According to lab measurements, YBa2Cu3O6.92 (polycrystal, average, no preferred orientation, 293 K) has a linear thermal expansion coefficient of 11.5 10⁻⁶/K.
According to lab measurements, Fe (253 to 273 K) has a linear thermal expansion coefficient of 10.93 10⁻⁶/K.
In the laboratory, Cr (averaged over directions, 1000 K) shows a linear thermal expansion coefficient of 10.7 10⁻⁶/K.
In the laboratory, Mg(PO3)2 (amorphous, glass, below glass transition, heated at 5 K/min) shows a linear thermal expansion coefficient of 7.5 10⁻⁶/K.